Experimental results

Al (at 193 nm) | lab-measured | extinction coefficient 2.2
Ag (at 24.8 nm, 298 K) | lab-measured | extinction coefficient 0.29